According to lab measurements, SmFeAsO (ZrCuSiAs type, Fe spin-density-wave ordering) has a Néel temperature of 140 K.

According to lab measurements, ErBa2Cu3O7 (powder, Er sublattice ordering) has a Néel temperature of 0.62 K.

In the laboratory, HoNi2B2C0.88 (polycrystal, approximate, from resistivity anomaly) shows a Néel temperature of 5 K.

According to lab measurements, CoSb has a Néel temperature of 40 K.

In the laboratory, GdFe2Si2 shows a Néel temperature of 9 K.

In the laboratory, Mn0.95V0.05O (Fm-3m, NaCl type) shows a Néel temperature of 155 K.

In the laboratory, CrSBr (bulk) shows a Néel temperature of 132 K.

According to lab measurements, Sm (R-3m, Sm-type (nine-layer), separate ordering of cubic sites) has a Néel temperature of 14 K.